Laboratory data

Experiments find that SiO2 (quartz (trigonal), in the basal plane, 298 K) has a linear thermal expansion coefficient of 14 10⁻⁶/K.
Experiments find that SiC (4H, along c) has a linear thermal expansion coefficient of 4.7 10⁻⁶/K.
Experiments find that CaLa2S4 (I-43d, 300 K) has a linear thermal expansion coefficient of 15 10⁻⁶/K.
Experiment gives Ti (α, in the basal plane, 273 to 973 K) a linear thermal expansion coefficient of 9.9 10⁻⁶/K.